formula, source, piezoelectric coefficient d13 [pC/N]
"NaH3(SeO3)2 (x perpendicular to b' and c', y = b', 193 K)", lab-measured, -6